Table 1. Band gap of some solids
Material	Eg (eV)
Eu₃InP₃	0.5
K₂EuSiSe₅	2.0